Measured properties

In the laboratory, Bi2Sr2CaCu2O8 shows a superconducting temperature of 81 K.

In the laboratory, IrGe shows a superconducting temperature of 4.7 K.

In the laboratory, HfMo2 (hP24) shows a superconducting temperature of 0.05 K.

According to lab measurements, K3C60 (Fm-3m, fcc, cryolite structure) has a superconducting temperature of 19.8 K.

In the laboratory, YBa2Cu2.4Ni0.6O6.94 (orthorhombic 1-2-3, onset) shows a superconducting temperature of 67 K.

According to lab measurements, Sc3CoC4 (resistive onset, broad transition, zero resistance only near 0.25 K) has a superconducting temperature of 4.5 K.

In the laboratory, Mo (amorphous, film) shows a superconducting temperature of 9 K.

According to lab measurements, In3Sn (β, tetragonal) has a superconducting temperature of 7.3 K.

According to lab measurements, ErRh4B4 (zero field; normal again below 0.9 K) has a superconducting temperature of 8.7 K.

In the laboratory, SmBa2Cu3O7 (orthorhombic, oxygen content 7-x) shows a superconducting temperature of 88.6 K.

In the laboratory, K3C60 (approximate) shows a superconducting temperature of 18 K.

In the laboratory, ThIr2 (Laves) shows a superconducting temperature of 6.5 K.